Experimental results

| composition | shear modulus [GPa], measured |
|---|---|
| SnSe (from sound velocities along b, isotropic formula, along b, 300 K) | 9.6 |
| Fe0.548Ni0.452 (paramagnetic-state modulus) | 71 |
| Cu (Fm-3m, fcc) | 47.4 |
| Mg1.8Fe0.2SiO4 (Pnma, olivine, 1000 K) | 68.5 |